Experimental results

formula	unit cell (measured)
NaAl11O17 (β-alumina)	a = 5.58 Å, c = 22.45 Å
Pb2CoTeO6 (polycrystal, monoclinic (125-210 K), 175 K)	a = 5.7 Å, b = 5.65 Å, c = 7.97 Å